It takes 3.7 eV to lift an electron across the forbidden gap of ZnLu₂S₄. Cu₃DyS₃ is known to have a forbidden gap of about 1.6 eV.